Laboratory data

compound, source, bond length [Å]
"Ba8Pt4Er3O17.5 (Pm-3m, octahedral Pt(IV), for Pt-O)", measured, 2.014
"Ag (cubic close-packed, for Ag-Ag)", measured, 2.88
"SrCuO2 (infinite-layer, high-pressure phase retained at atmospheric pressure, for Cu-O, 298 K)", measured, 1.965
"CuBr (ZnS type, for Cu-Br)", measured, 2.46